Measured properties

InP (stoichiometric) by measurement -> melting point 1340 K
P4O10 (O' (orthorhombic)) by measurement -> melting point 853 K
MnAs by measurement -> melting point 1208 K
F2 (β) by measurement -> melting point 53.54 K